Values from experiment

Measurements on EuCu0.5Ge1.5 (P6/mmm, AlB2 type) yield a unit cell of a = 4.218 Å, c = 4.46 Å.